Experimental results

Experiments find that Li3PS4 (amorphous, 75Li2S-25P2S5 glass, approximate) has a Young's modulus of 23 GPa. Experiment gives Nd a Young's modulus of 41.4 GPa. Experiments find that Zn (hexagonal, along c) has a Young's modulus of 34.89 GPa. Experiments find that TiC (ceramic) has a Young's modulus of 380 GPa. Experiment gives Pd (fcc, along [111]) a Young's modulus of 187 GPa. Experiment gives Ta (350.3 K) a Young's modulus of 211.11 GPa. Experiments find that Hf0.44Zr0.44Ti0.12CoSb0.8Sn0.2 (polycrystal, half-Heusler, ball-milled and hot-pressed) has a Young's modulus of 221 GPa. Experiments find that AlN (ceramic) has a Young's modulus of 315 GPa. Experiment gives W (Im-3m, bcc, 1273 K) a Young's modulus of 345 GPa. Experiments find that Mo (299 K) has a Young's modulus of 317.16 GPa. Experiment gives MoS2 (multilayer flake, effective modulus, in the basal plane) a Young's modulus of 330 GPa. Experiment gives Y a Young's modulus of 66.3 GPa. Experiment gives Fe (Im-3m, bcc, along [100]) a Young's modulus of 120 GPa. Experiments find that BeO (ceramic, 1273 K) has a Young's modulus of 230 GPa. Experiment gives B4C a Young's modulus of 457 GPa. Experiment gives Tm (hexagonal) a Young's modulus of 74 GPa. Experiment gives C (graphite, along c) a Young's modulus of 35.5 GPa. Experiments find that SiC (F-43m, film, 3C, polycrystalline film on (100) Si, nanoindentation, 298 K) has a Young's modulus of 457 GPa. Experiment gives SiC (CVD) a Young's modulus of 466 GPa. Experiment gives Cu0.7Zn0.3 (polycrystal, 70Cu-30Zn brass) a Young's modulus of 110 GPa. Experiments find that Ni (polycrystal, commercial nickel spring wire and strip) has a Young's modulus of 207 GPa. Experiment gives TiB2 (fibre, tensile) a Young's modulus of 510 GPa. Experiment gives Si (film, undoped LPCVD polysilicon, at 50 nm indentation depth, 298 K) a Young's modulus of 167 GPa. Experiment gives GaP (derived from single-crystal elastic constants, along [100]) a Young's modulus of 103.4 GPa. Experiment gives SiC (ceramic, α, injection molded sintered, secant modulus, not corrected for porosity, 1523 K) a Young's modulus of 281 GPa. Experiments find that Al (film, 75 nm thick film, 40% below bulk) has a Young's modulus of 42.7 GPa. Experiments find that Al (293 K) has a Young's modulus of 68.6 GPa. Experiments find that Al2O3 (ceramic, nominal, density 3.69 g/cm3, not fully dense) has a Young's modulus of 300 GPa. Experiments find that C (amorphous, film, diamond-like amorphous carbon, pulsed laser-arc, deposited at 23 C, >80% sp3) has a Young's modulus of 450 GPa. Experiments find that C (film, diamond, HFACVD polycrystalline film, 5.8 um thick) has a Young's modulus of 1040 GPa. Experiments find that Hf (293 K) has a Young's modulus of 141 GPa. Experiment gives Ag (hard drawn) a Young's modulus of 77.497 GPa.